Experimental results

Measurements on Eu3Sr4Na3(PO4)6F2 (P63/m, apatite) yield a unit cell of a = 9.557 Å, c = 7.041 Å.
Measurements on K6Ge2Se6 yield a unit cell of a = 9.076 Å, b = 12.851 Å, c = 8.48 Å.
Measurements on LiNH2BH3NH3 (253 K) yield a unit cell of a = 9.711 Å, b = 8.703 Å, c = 7.2 Å.
Measurements on LiAlSi2O6(H2O) (bikitaite) yield a unit cell of a = 8.614 Å.
Measurements on ErAs (Fm-3m, NaCl type) yield a unit cell of a = 5.732 Å.
Measurements on K2SO4 (arcanite) yield a unit cell of a = 7.476 Å, b = 10.071 Å, c = 5.763 Å.
Measurements on Cu2ZnSnS4 (tetragonal) yield a unit cell of c = 10.819 Å.
Measurements on NdCo3H2 (R-3m, powder, PuNi3 type) yield a unit cell of c = 27.37 Å.
Measurements on Pb(Mg0.5Te0.5)O3 ((NH4)3FeF6 type) yield a unit cell of a = 7.99 Å.
Measurements on NaReO4 (I41/a, H0_4 type) yield a unit cell of a = 5.37 Å, c = 11.74 Å.
By experiment, one obtains for K2SeO4 (orthorhombic) a unit cell of a = 6.032 Å, b = 10.421 Å, c = 7.615 Å.
By experiment, one obtains for MnS (P63mc, wurtzite) a unit cell of a = 3.98 Å, c = 6.43 Å.